Measured properties

- Na4(AlSiO4)3(OH) (sodalite type): unit cell (measured) a = 8.734 Å
- HfAl (TlI type, Amma setting): unit cell (measured) a = 4.28 Å, b = 3.253 Å, c = 10.822 Å
- Cr (Im-3m, bcc (A2), 100 K): unit cell (measured) a = 2.885 Å
- EuSF (P4/nmm, PbClF type): unit cell (measured) a = 3.87 Å, c = 6.73 Å